Reported measurements

[measured] ZnI2 (R-3m, trigonal R-3m): unit cell = a = 4.28 Å, c = 21.5 Å
[measured] Ga5Mg2 (I4/mmm, Ga5Mg2 type): unit cell = a = 8.62 Å, c = 7.11 Å
[measured] U0.986Cr0.014 (β-U, tetragonal, quenched from 720 C, 298 K): unit cell = a = 10.59 Å, c = 5.634 Å
[measured] Cu5FeS4 (hi-bornite, cubic, 513 K): unit cell = a = 5.5 Å
[measured] LaRhO3 (perovskite type): unit cell = a = 3.94 Å
[measured] BaSbF5: unit cell = a = 4.676 Å, b = 9.313 Å, c = 11.213 Å
[measured] Pb3In6.67S13 (monoclinic): unit cell = b = 13.763 Å
[measured] BaTi6Cr2O16(H2O) (I41/a, redledgeite): unit cell = a = 14.32 Å, c = 5.893 Å